| formula | thermal conductivity [W/(m K)], lab-measured |
|---|---|
| BeO (ceramic, 293 K) | 165 |
| Mo2C | 22 |
| Cu (Fm-3m, fcc, 298 K) | 399 |
| ZrSiO4 (ceramic, zircon, corrected to zero porosity, 473 K) | 5.7 |
| Gd3Ga5O12 (Ia-3d, garnet, undoped) | 7.5 |
| Nd3S4 (100 K) | 1.3 |
| ThO2 (298 K) | 14 |
| ThO2 (800 K) | 4.7 |
| Al2O3 (ceramic, α, sintered, bulk density 3.71 g/cm3, 1.76% apparent porosity, not pore-corrected) | 39 |
| ThO2 (673 K) | 5.9 |
| Ir (373 K) | 145 |
| SiO2 (amorphous, glass, 1170 K) | 2.6 |